Experiments find that K2BaSnS4 (trigonal, calculated from the unit cell, 153 K) has a density of 3.295 g/cm³.

Experiment gives ThV2O7 (α) a density of 4.6 g/cm³.